Measurements on AlN yield a cohesive energy of 268 kcal/mol. Measurements on Re (P63/mmc, hcp, enthalpy of atomization, 298 K) yield a cohesive energy of 187 kcal/mol. By experiment, one obtains for Na (sublimation to monatomic vapour, 298 K) a cohesive energy of 26 kcal/mol. By experiment, one obtains for Ag (298 K) a cohesive energy of 68 kcal/mol. Measurements on Rb (enthalpy of atomization from standard state, 298 K) yield a cohesive energy of 21 kcal/mol. Measurements on Y (300 K) yield a cohesive energy of 98 kcal/mol. By experiment, one obtains for ZnCl2 (experimental atomization energy per formula unit) a cohesive energy of 189 kcal/mol. Measurements on K2O (298 K) yield a cohesive energy of 185 kcal/mol.